{"formula": "Ni(OH)2 (lattice diffusion, exchange with aqueous NiCl2, for Ni, 298 to 368 K)", "source": "measured", "activation energy of diffusion [eV]": 0.61144}
{"formula": "AgCl (for Cu, 443 to 718 K)", "source": "measured", "activation energy of diffusion [eV]": 0.4}
{"formula": "Cu3Sn (ordered A3B structure, bcc when disordered, off-stoichiometric, 79.8 at.% Cu, for Cu)", "source": "measured", "activation energy of diffusion [eV]": 0.85}
{"formula": "PbS (1e+18 carriers per cm³, p-type, for Cu)", "source": "measured", "activation energy of diffusion [eV]": 0.31}
{"formula": "Ni33.3Zr66.7 (amorphous, for Au)", "source": "measured", "activation energy of diffusion [eV]": 2}
{"formula": "BeO (in argon, for Be, 1773 to 2033 K)", "source": "measured", "activation energy of diffusion [eV]": 2.78}
{"formula": "Au (fcc, substitutional He, vacancy mechanism, for He)", "source": "measured", "activation energy of diffusion [eV]": 1.7}
{"formula": "Si (substitutional Ni, limited validity, for Ni, 723 to 1073 K)", "source": "measured", "activation energy of diffusion [eV]": 1.92}
{"formula": "Th (β, for O, 1723 to 1973 K)", "source": "measured", "activation energy of diffusion [eV]": 0.47701}
{"formula": "Ta (α, for H, 253 to 573 K)", "source": "measured", "activation energy of diffusion [eV]": 0.14006}
{"formula": "Ni (Fm-3m, fcc, self-diffusion, sum of vacancy formation and migration energies, for Ni)", "source": "measured", "activation energy of diffusion [eV]": 3.1}
{"formula": "NaF (powder, lower-temperature range, for Na, 523 to 673 K)", "source": "measured", "activation energy of diffusion [eV]": 0.52}
{"formula": "Ge (for Tl, 1073 to 1203 K)", "source": "measured", "activation energy of diffusion [eV]": 3.4}
{"formula": "SiO2 (amorphous, reported values scatter widely, for O)", "source": "measured", "activation energy of diffusion [eV]": 3.08}
{"formula": "Ti (β, high-temperature term of two-exponential fit, for Ti, 1173 to 1813 K)", "source": "measured", "activation energy of diffusion [eV]": 2.6019}
{"formula": "Zr0.85Ca0.15O1.85 (Fm-3m, cubic fluorite, for O)", "source": "measured", "activation energy of diffusion [eV]": 1.22}
{"formula": "Fe (for Fe)", "source": "measured", "activation energy of diffusion [eV]": 2.9444}
{"formula": "Au (for Sb)", "source": "measured", "activation energy of diffusion [eV]": 1.34}
{"formula": "Ag (through the crystal, not grain boundary, for Ag)", "source": "measured", "activation energy of diffusion [eV]": 1.9124}
{"formula": "Si (intrinsic, for Si, 1383 to 1573 K)", "source": "measured", "activation energy of diffusion [eV]": 5.13}
{"formula": "Hg0.8Cd0.2Te (fast component, vacancy branch at low Hg pressure (0.1 atm), for Hg, 623 to 773 K)", "source": "measured", "activation energy of diffusion [eV]": 2.1}
{"formula": "In (for In, in the basal plane)", "source": "measured", "activation energy of diffusion [eV]": 0.81091}
{"formula": "Si (mean of several published measurements, for P)", "source": "measured", "activation energy of diffusion [eV]": 3.33}
{"formula": "Si (slow diffusion from Fe layer, Fe above solubility limit, precipitates present, for Fe)", "source": "measured", "activation energy of diffusion [eV]": 1.1}